Q: What unit cell has been measured for Sn19.3Cu4.7As22I8 (Pm-3n, type I clathrate)?
A: a = 11.174 Å.

Q: What unit cell has been measured for SrZn13 (Fm-3c, NaZn13 type (D2_3))?
A: a = 12.239 Å.

Q: What unit cell has been measured for Fe2O3 (R-3c, corundum)?
A: a = 5.035 Å, c = 13.72 Å.

Task: give the experimental result for TiO2 (P42/mnm, rutile).
Answer: unit cell a = 4.584 Å, c = 2.953 Å

Q: What unit cell has been measured for NaYSiO4 (nepheline type)?
A: a = 10.79 Å, c = 8.8 Å.

Task: give the experimental result for Tl4GeS4 (monoclinic).
Answer: unit cell b = 11.23 Å

Task: give the experimental result for CoAsS (Pa-3, pyrite, high-temperature form, As randomly distributed).
Answer: unit cell a = 5.61 Å

Q: What unit cell has been measured for PbH2Mn3O8 (cesàrolite)?
A: a = 2.811 Å, c = 20.386 Å.